Laboratory data

When GaP is measured, the Debye temperature is 468 K.
When CdSe is measured, the Debye temperature is 230 K.
When VO1.990 (powder, insulating phase, evaluated at 150 K, calorimetric, 150 K) is measured, the Debye temperature is 1040 K.
When FeSe2 (calorimetric) is measured, the Debye temperature is 366 K.